Measured properties

Experiments find that Mg(OH)2 (292 to 323 K) has a heat capacity of 18 cal/(mol K). Experiment gives Sb (metal, 298 K) a heat capacity of 6.1 cal/(mol K). Experiment gives ZnCO3 (298 K) a heat capacity of 20 cal/(mol K). Experiment gives LiCl (298 K) a heat capacity of 12 cal/(mol K). Experiments find that SrCO3 (281 to 371 K) has a heat capacity of 22 cal/(mol K). Experiments find that ZnS (F-43m, sphalerite, 298 K) has a heat capacity of 11 cal/(mol K). Experiment gives Na2SO4 (V, orthorhombic, 298.15 K) a heat capacity of 31 cal/(mol K). Experiment gives CuSO4(H2O)5 (289 to 320 K) a heat capacity of 71 cal/(mol K). Experiments find that Rb (constant value given from 298 K to melting point, 298 K) has a heat capacity of 7.3 cal/(mol K). Experiments find that Be (298 K) has a heat capacity of 4.3 cal/(mol K). Experiment gives Al2(SO4)3(H2O)6 (298 K) a heat capacity of 118 cal/(mol K). Experiments find that Al2O3 (tabulated as Cv, said usable as Cp, 300 K) has a heat capacity of 20 cal/(mol K). Experiment gives Y2O3 (298 K) a heat capacity of 23 cal/(mol K). Experiments find that CaMg(CO3)2 (constant value given for the range, 299 to 372 K) has a heat capacity of 40 cal/(mol K). Experiments find that FeSiO3 (298 K) has a heat capacity of 22 cal/(mol K). Experiment gives PbO (yellow, 298 K) a heat capacity of 11 cal/(mol K).